Laboratory data

Q: What activation energy of diffusion has been measured for Cr0.517Fe0.483 (for Fe, 1273 to 1473 K)?
A: 68.8 kcal/mol.

Task: give the experimental result for Li (polycrystal, for Cu, 324 to 393 K).
Answer: activation energy of diffusion 9.22 kcal/mol

Task: give the experimental result for Fe (Im-3m, α, δ, for B, 293 to 823 K).
Answer: activation energy of diffusion 19 kcal/mol

Task: give the experimental result for Ta (polycrystal, for S, 2243 to 2383 K).
Answer: activation energy of diffusion 70 kcal/mol

Q: What activation energy of diffusion has been measured for Fe (α, for Si)?
A: 48 kcal/mol.

Q: What activation energy of diffusion has been measured for Na2Si3O7 (amorphous, glass, self-diffusion, for Na, 623 to 773 K)?
A: 19.5 kcal/mol.

Task: give the experimental result for Cu (for Ni).
Answer: activation energy of diffusion 57 kcal/mol

Q: What activation energy of diffusion has been measured for Si (polycrystal, for C, 1343 to 1673 K)?
A: 67.2 kcal/mol.

Q: What activation energy of diffusion has been measured for Zn (for Zn)?
A: 22.7 kcal/mol.

Q: What activation energy of diffusion has been measured for Fe (Fm-3m, polycrystal, γ, for Hf, 1383 to 1633 K)?
A: 97.3 kcal/mol.

Q: What activation energy of diffusion has been measured for Nb (for C)?
A: 33 kcal/mol.

Task: give the experimental result for Fe (γ (fcc), for C).
Answer: activation energy of diffusion 31.35 kcal/mol